Experimental results

- MnB (lower-frequency line of two, for B, 300 K): hyperfine field (measured) 23 kOe
- Fe (dilute implanted impurity with two or more vacancies (129Te source), for I): hyperfine field (measured) 460 kOe
- V4O7 (at dilute 57Fe dopant, 1 at.%, for Fe, 4.2 K): hyperfine field (measured) 400 kOe
- Fe (at dilute Te impurity nuclei from 125Sb doping, for Te, 4.2 K): hyperfine field (measured) 657 kOe
- BiFeO3 (ceramic, rhombohedral, sextet 1, spin-modulated structure, for Fe, 298 K): hyperfine field (measured) 496 kOe
- BaFeO4 (for Fe, 4.2 K): hyperfine field (measured) 115 kOe
- LaFe2 (amorphous, average over Fe sites, for Fe): hyperfine field (measured) 310 kOe
- CaFeF5 (average value, for Fe, 4 K): hyperfine field (measured) 440 kOe
- IrF6 (for Ir, 4.2 K): hyperfine field (measured) 1850 kOe
- Co2MnAl0.98Si0.02 (Heusler, at dilute Sn-119 impurity, for Sn): hyperfine field (measured) 40 kOe
- Li0.5Fe2.5O4 (octahedral site, for Fe, 298 K): hyperfine field (measured) 514 kOe
- Cs2FeF5 (for Fe): hyperfine field (measured) 340 kOe
- Mn5Ge3 (P63/mcm, D8_8, 6g site, for Mn, 4.2 K): hyperfine field (measured) 399 kOe
- Ni (pure host, Ni61, for Ni, 0 K): hyperfine field (measured) 75 kOe
- Fe3O4 (magnetite, octahedral B site, magnetite in rust formed in chloride solution, for Fe): hyperfine field (measured) 459 kOe
- Cd0.5Ni0.5Fe2O4 (Fd-3m, ceramic, spinel, tetrahedral A site, for Fe, 79 K): hyperfine field (measured) 483 kOe
- Ca1.2Y1.8Sn1.2Fe3.8O12 (garnet, octahedral a site, for Sn, 77 K): hyperfine field (measured) 26 kOe
- Sm3Fe5O12 (garnet, for Sm, 4.2 K): hyperfine field (measured) 3040 kOe
- Fe5PB2 (component with 68% relative intensity, for Fe): hyperfine field (measured) 149 kOe
- Fe83P11C6 (amorphous, mean over sites, approximate, as-quenched, for Fe, 298 K): hyperfine field (measured) 255 kOe
- Fe3O4 (magnetite, low-temperature orthorhombic, Fe3+ on A and B sites, unresolved, for Fe, 77 K): hyperfine field (measured) 503 kOe
- La1.94Sr0.06CuO4 (electric-field gradient taken into account, for Cu): hyperfine field (measured) 41 kOe
- Fe2O3 (α (hematite), for Fe, 298 K): hyperfine field (measured) 523 kOe
- Ho3Fe5O12 (garnet, octahedral site, for Fe, 303 K): hyperfine field (measured) 488 kOe